Task: give the experimental result for GdCl3(H2O)6 (298 K).
Answer: unit cell c = 7.93 Å

Q: What unit cell has been measured for MnN (film, θ, tetragonally distorted rocksalt, in film plane, sputtered on Ta, before annealing, c/a 1.04)?
A: a = 4.1 Å.

Q: What unit cell has been measured for NaSb5O8?
A: a = 9.638 Å, b = 7.291 Å, c = 7.172 Å.

Q: What unit cell has been measured for Sm0.5Ca0.5Mn0.9Cr0.1O3 (polycrystal, orthorhombic perovskite, Pnma, 298 K)?
A: a = 5.427 Å, b = 7.579 Å, c = 5.372 Å.